Reported measurements

[measured] Cs2S (298 K): formation enthalpy = -87 kcal/mol
[measured] ZnSO4(H2O)7 (298 K): formation enthalpy = -735.79 kcal/mol
[measured] LiF (298.15 K): formation enthalpy = -147.45 kcal/mol
[measured] CaS (298 K): formation enthalpy = -114.3 kcal/mol
[measured] Co(OH)3 (precipitated, 298 K): formation enthalpy = -171.3 kcal/mol
[measured] Ca(H2PO4)2 (precipitate, 298 K): formation enthalpy = -744.4 kcal/mol
[measured] PuI3 (298 K): formation enthalpy = -130 kcal/mol
[measured] Fe4N (298 K): formation enthalpy = -2.55 kcal/mol
[measured] NpCl4 (298 K): formation enthalpy = -237 kcal/mol
[measured] FeS2 (298 K): formation enthalpy = -42.5 kcal/mol
[measured] ZrF4(H2O): formation enthalpy = -532.3 kcal/mol
[measured] FeSO4 (298 K): formation enthalpy = -220.5 kcal/mol
[measured] KCl (sylvite, 298 K): formation enthalpy = -104.4 kcal/mol
[measured] Sr3Fe2O6 (298 K): formation enthalpy = -684.6 kcal/mol
[measured] IrS2: formation enthalpy = -30 kcal/mol
[measured] Sb2(SO4)3 (298 K): formation enthalpy = -575 kcal/mol
[measured] NaHg4: formation enthalpy = -22.2 kcal/mol
[measured] Ca3SiO5 (298 K): formation enthalpy = -692.3 kcal/mol
[measured] Mg(NO3)2(H2O)2 (298 K): formation enthalpy = -336.8 kcal/mol
[measured] Zn(N3)2: formation enthalpy = 50.8 kcal/mol
[measured] AlPO4 (A, 298 K): formation enthalpy = -414.2 kcal/mol
[measured] B2O3 (crystalline): formation enthalpy = -303.7 kcal/mol
[measured] Mg(ClO4)2(H2O)4 (298 K): formation enthalpy = -439.1 kcal/mol
[measured] TiTe2: formation enthalpy = -50.9 kcal/mol